Measured properties

composition & method & hole mobility [cm²/(V s)] \\
\hline
CuInTe2 & experiment & 100 \\
CdTe (purest material available, drift, 300 K) & experiment & 100 \\
Si (impurity-free, nondegenerate, Hall, 300 K) & experiment & 500 \\
CoSb3 (1.2e+18 carriers per cm³, skutterudite, 298 K) & experiment & 2835 \\
SiC (3C, acceptor density 1e16 cm-3, 300 K) & experiment & 40 \\
AlAs (F-43m, film, zincblende, Be-doped single-crystal MBE layer, 300 K) & experiment & 105 \\
GaAs (doping 1e15 cm-3, 300 K) & experiment & 400 \\
YbB66 (Fm-3c, 1.2e+16 carriers per cm³, YB66 type, Hall, 300 K) & experiment & 5 \\
InSb (298 K) & experiment & 600 \\
Ge0.86Mn0.1Sb0.04Te (9.4e+20 carriers per cm³, p-type, nominal composition, 298 K) & experiment & 10.29 \\
Sn (Fd-3m, α, diamond, typical moderately doped material, 300 K) & experiment & 2400 \\
Ge0.9Mn0.1Te (2.3e+21 carriers per cm³, p-type, nominal composition, 298 K) & experiment & 3.44 \\
AlAs0.16Sb0.84 (film, 1.5e+16 carriers per cm³, p-type, Be-doped, MBE, Hall, 77 K) & experiment & 342 \\
InP (cubic, 300 K) & experiment & 200 \\
AlSb (F-43m, zincblende, 300 K) & experiment & 400 \\
Hg0.72Cd0.28Te (77 K) & experiment & 440 \\
InAs (intrinsic, nominal value, 298 K) & experiment & 460 \\
GaAs (1e+16 carriers per cm³, p-type, acceptor doping 1e16 cm-3, 300 K) & experiment & 320 \\
InSb (from power-law fit to measurements, Hall, 300 K) & experiment & 850 \\
InP (F-43m, 1e+19 carriers per cm³, zincblende, approximate, doping about 1e19 cm-3, 300 K) & experiment & 28 \\
Si (Fd-3m, diamond, highest value obtained, drift, 300 K) & experiment & 505 \\
GaSb (undoped, p-type, low growth temperature, 298 K) & experiment & 900 \\
Si (low-field, impurity density 1e14 cm-3, drift, 11 K) & experiment & 110000 \\
InP (p-type, Hall, 290 K) & experiment & 150 \\
GaAs (p-type, Zn-doped, 2.0-3.6e18 holes per cm3, Bridgman, 300 K) & experiment & 113 \\
InSb (77 K) & experiment & 10000 \\
Sb2Te3 (film, 9.1e+19 carriers per cm³, p-type, in film plane, (015)-oriented film, 298 K) & experiment & 19 \\
Si0.7Ge0.3 (film, 4.4e+20 carriers per cm³, degenerately boron-doped, MBE-grown on Si, Hall, 300 K) & experiment & 19 \\
Ga0.47In0.53As (F-43m, zincblende, guide value, 300 K) & experiment & 400 \\
GaSe & experiment & 15 \\
Si (lightly doped, typical value, 300 K) & experiment & 500 \\
GaTe (monoclinic) & experiment & 40 \\